{"formula": "Cd (3d3/2, for Cd)", "source": "experimental", "core-level binding energy [eV]": 411.9}
{"formula": "Nd (4s, for Nd)", "source": "experimental", "core-level binding energy [eV]": 316}
{"formula": "PbZrO3 (film, Zr 3d3/2 (higher-energy peak of doublet), film not fully crystallised, for Zr)", "source": "experimental", "core-level binding energy [eV]": 184.1}
{"formula": "CuIn(Se0.7S0.3)2 (film, 3d5/2, for Se)", "source": "experimental", "core-level binding energy [eV]": 53.8}
{"formula": "Ag (3d5/2, relative to Fermi level, for Ag)", "source": "experimental", "core-level binding energy [eV]": 368.22}
{"formula": "ThO2 (4f7/2, for Th)", "source": "experimental", "core-level binding energy [eV]": 334.6}
{"formula": "NdAsO4 (4f, ionization energy from vacuum level, main peak, for Nd)", "source": "experimental", "core-level binding energy [eV]": 13.5}
{"formula": "Au (3p3/2, for Au)", "source": "experimental", "core-level binding energy [eV]": 2743}
{"formula": "Zr (3p1/2, for Zr)", "source": "experimental", "core-level binding energy [eV]": 343.4}
{"formula": "Nd (3d3/2, for Nd)", "source": "experimental", "core-level binding energy [eV]": 1003.3}
{"formula": "Li (1s, relative to Fermi level, for Li)", "source": "experimental", "core-level binding energy [eV]": 54.9}
{"formula": "Te (3p1/2, for Te)", "source": "experimental", "core-level binding energy [eV]": 869.5}